When Li is measured, the heat capacity is 24.7 J/(mol K).
Researchers measured Si (298 K) and found that its heat capacity is 19.789 J/(mol K).
Researchers measured UAsSe (298.15 K) and found that its heat capacity is 83.5 J/(mol K).
When Fe2O3 (298 K) is measured, the heat capacity is 104.9 J/(mol K).
When SrO (cubic, 293 K) is measured, the heat capacity is 42.4 J/(mol K).
Researchers measured Mn (Fm-3m, γ, fcc) and found that its heat capacity is 27.6 J/(mol K).
When B (300 K) is measured, the heat capacity is 11.97 J/(mol K).
When W (listed as c_v, 293 K) is measured, the heat capacity is 24.6 J/(mol K).
Researchers measured Mg (P63/mmc, hcp) and found that its heat capacity is 24.73 J/(mol K).
When ThS (298 K) is measured, the heat capacity is 48.3 J/(mol K).
Researchers measured Rb2U4O13 (298.15 K) and found that its heat capacity is 420 J/(mol K).
When UO2Cl2 (298.15 K) is measured, the heat capacity is 107.86 J/(mol K).